Laboratory data

formula & method & linear thermal expansion coefficient [10⁻⁶/K] \\
\hline
BAs (298 K) & experiment & 4.2 \\